As measured, Si ((111) face, p-type, substrate heated during deposition, with Cu) is found to have a Schottky barrier for holes of 0.46 eV.
As measured, Si (p-type Si, with Nb) is found to have a Schottky barrier for holes of 0.41 eV.